| Crystal | Eg (eV) |
|---|---|
| PdSn₂ | 0 |
| Cu₃Pd | 0 |
| PdSSe | 0.65 |
| Pd₃Sn₂ | 0 |